Measured properties

| formula | heat capacity [J/(mol K)], experimental |
|---|---|
| K3AlF6 | 221.66 |
| Pt (commercially pure, 273 K) | 25.8 |
| Sn (I41/amd, β (white tin), mean over 0 to 100 C, 273 to 373 K) | 26.5 |
| Be2SiO4 (294.1 K) | 94.08 |
| Mn (1858 data) | 27.15 |
| CaO (291 K) | 42.2 |
| Se (γ, hexagonal, 298 K) | 25 |
| Hg2I2 (298.15 K) | 105.85 |
| NaAlSi2O6 (C2/c, jadeite, 298 K) | 159.9 |
| ZnO (zincite, 298 K) | 40.417 |
| BaTiO3 (296 K) | 94.5 |
| Ir (mean over the range, 291 to 373 K) | 25.7 |
| MnSiO3 (294.8 K) | 85.9 |
| Re (P63/mmc, hcp, 293 K) | 25.73 |
| FeSi (298 K) | 49.8 |
| Cu (293 K) | 24.49 |
| Au | 26.06 |
| La (298 K) | 27.6 |
| CoCl2 (298 K) | 78.49 |
| NaOCN (298 K) | 86.6 |
| Ta | 25.77 |
| TiO2 (I41/amd, anatase, 298.15 K) | 56.4 |
| SbBr3 (306 K) | 107 |
| LiNbO3 | 94 |